Experimental results

compound	unit cell (measured)
CaTaO2N (orthorhombic perovskite)	a = 5.613 Å, b = 7.889 Å, c = 5.547 Å
Rb1.66Cs1.34TbSi5.43Ge0.57O15(H2O) (293 K)	a = 15.943 Å, b = 14.841 Å, c = 7.278 Å
Lu3C (Fm-3m, Fe4N type)	a = 4.965 Å
SmHg3 (P63/mmc, Ni3Sn type)	a = 6.632 Å
Li3N (hexagonal)	a = 3.658 Å
CaKPO4 (high-temperature hexagonal or trigonal form, 1273 K)	c = 7.57 Å
P (black phosphorus (oC8))	a = 3.314 Å, b = 10.48 Å, c = 4.376 Å
Na(NH3)2.2C16.5 (stage 1 intercalation compound, c-axis layer repeat distance)	c = 6.64 Å
Zr108N98F138 (multiple-vernier structure, n = 27, p = 5)	a = 5.186 Å, b = 145.1 Å, c = 5.368 Å
NaAl2(AlSi3O10)(OH)2 (paragonite-1M)	a = 5.139 Å, b = 8.885 Å, c = 9.75 Å
Fe2NiO4 (Fd-3m, spinel)	a = 8.36 Å
ZnIn2S4 (film, one-packed polytype (I), hexagonal)	a = 3.85 Å, c = 12.34 Å
In2Te5	a = 4.38 Å, b = 16.11 Å, c = 13.37 Å
LiAlPO4F (amblygonite)	a = 5.06 Å, b = 5.16 Å, c = 7.08 Å
Ce3I(SiS4)2 (monoclinic)	c = 10.866 Å
Li2ZrF6 (P-31m, Li2ZrF6 type)	c = 4.664 Å
Ba2FeSbO6 (3C ordered perovskite, high-pressure phase made at 65 kbar and 1000 C)	a = 8.09 Å
NaClO3 (cubic G3, 298 K)	a = 6.576 Å
GdCo (orthorhombic)	a = 3.9 Å, b = 4.87 Å, c = 4.22 Å
Li2SnO3 (monoclinic)	a = 5.29 Å, b = 9.19 Å
InPS4 (tetragonal)	a = 5.623 Å
SiC (87R)	a = 3.073 Å, c = 218.657 Å
Bi2S3 (bismuthinite)	a = 3.981 Å, b = 11.147 Å, c = 11.305 Å
PrMn2Ge2 (I4/mmm, powder, ThCr2Si2 type)	a = 4.117 Å, c = 10.902 Å
Ca3Ru2O7 (298 K)	a = 5.372 Å, b = 5.53 Å, c = 19.572 Å
Ag (Fm-3m, fcc, 293 K)	a = 4.089 Å
Ti0.68Zr0.32 (P63/mmc, hcp)	a = 3.051 Å, c = 4.859 Å
Ni12P5 (powder, LT, Ni12P5 type)	c = 5.07 Å
Rb2MnCl4 (I4/mmm, K2NiF4 type, listed as low-temperature structure)	a = 5.05 Å, c = 16.18 Å
AgBa4Ga5As8 (orthorhombic)	a = 7.477 Å, b = 18.577 Å, c = 6.759 Å
Ce3B2N4 (orthorhombic)	c = 10.719 Å
AlN (P63mc, wurtzite, bulk macrocrystals)	a = 3.111 Å, c = 4.978 Å